Reported measurements

As measured, EuS (Fm-3m, rock-salt) is found to have a saturation moment per atom of 3.44 μB.

As measured, DyCuAl (Fe2P type, printed per rare-earth atom) is found to have a saturation moment per atom of 2.89 μB.

NdGdFe16CoN2.8 (R-3m, powder, Th2Zn17 type, 300 K) was studied experimentally, and its saturation moment per atom equals 1.558 μB.

As measured, Sr2FeMoO6 is found to have a saturation moment per atom of 0.36 μB.

As measured, SrRuO3 (film, compressively strained on (001) LSAT, approximate) is found to have a saturation moment per atom of 0.4 μB.

Gd2Co17 (4.2 K) was studied experimentally, and its saturation moment per atom equals 0.721 μB.

As measured, CoFe2O4 (Fd-3m, powder, spinel, slowly cooled from 1200 °C) is found to have a saturation moment per atom of 0.486 μB.

As measured, GdAl2 (Fd-3m, MgCu2 type (C15), 0 K) is found to have a saturation moment per atom of 2.3 μB.

As measured, PrCo4B (4.2 K) is found to have a saturation moment per atom of 0.85 μB.

Fe0.20Ni0.80 (cubic) was studied experimentally, and its saturation moment per atom equals 1.02 μB.

As measured, GdNi3 is found to have a saturation moment per atom of 1.64 μB.

CoV2O4 (spinel) was studied experimentally, and its saturation moment per atom equals 0.171 μB.

As measured, LaFe11.5Si1.5 is found to have a saturation moment per atom of 1.71 μB.

MgFe2O4 (Fd-3m, spinel, slow furnace cooled) was studied experimentally, and its saturation moment per atom equals 0.183 μB.

As measured, Gd2Fe16Co (R-3m, powder, Th2Zn17 type, 300 K) is found to have a saturation moment per atom of 1.403 μB.

As measured, Fe2GaO4 (spinel, slowly cooled) is found to have a saturation moment per atom of 0.667 μB.

As measured, Mn3ZnC (perovskite) is found to have a saturation moment per atom of 0.6 μB.

As measured, MnB (extrapolated to 0 K, 0 K) is found to have a saturation moment per atom of 0.96 μB.

As measured, Ho (along b, 0 K) is found to have a saturation moment per atom of 10.34 μB.

Er3Fe5O12 (Ia-3d, garnet, 0 K) was studied experimentally, and its saturation moment per atom equals 0.58 μB.

As measured, CuFe2O4 (tetragonal spinel, slow cooled, 0 K) is found to have a saturation moment per atom of 0.186 μB.

Co2FeGa was studied experimentally, and its saturation moment per atom equals 1.29 μB.

Ni (derived from saturation magnetization and unit-cell volume) was studied experimentally, and its saturation moment per atom equals 0.569 μB.

Gd3Fe4.75Zn0.25O11.75F0.25 (Ia-3d, garnet) was studied experimentally, and its saturation moment per atom equals 0.845 μB.